Values from experiment

[measured] Mo0.817W0.183 (provisional values, well-annealed alloy, 1200 K): linear thermal expansion coefficient = 6.2 10⁻⁶/K
[measured] CaF2 (Fm-3m, fluorite, 231.4 K): linear thermal expansion coefficient = 17 10⁻⁶/K
[measured] SiO2 (amorphous, fused silica, annealed, smoothed fit to measurements, 1000 K): linear thermal expansion coefficient = 0.37 10⁻⁶/K
[measured] SiO2 (low tridymite, monoclinic, 273 to 373 K): linear thermal expansion coefficient = 21 10⁻⁶/K
[measured] B (273 to 373 K): linear thermal expansion coefficient = 5 10⁻⁶/K
[measured] CaF2 (listed for H--doped CaF2, 145 K): linear thermal expansion coefficient = 12 10⁻⁶/K
[measured] Ag2Se (orthorhombic, along c, 295 to 373 K): linear thermal expansion coefficient = 37 10⁻⁶/K
[measured] LaGa0.4Co0.35Mg0.25O3 (in air, oxygen-deficient (O3-delta), 1073 to 1273 K): linear thermal expansion coefficient = 12 10⁻⁶/K
[measured] I (orthorhombic, along c, 298 K): linear thermal expansion coefficient = 35 10⁻⁶/K
[measured] Cu2O (293 to 1023 K): linear thermal expansion coefficient = 4.3 10⁻⁶/K
[measured] Fe (273 K): linear thermal expansion coefficient = 11 10⁻⁶/K
[measured] YBa2Cu4O8 (along a, 293 K): linear thermal expansion coefficient = 8 10⁻⁶/K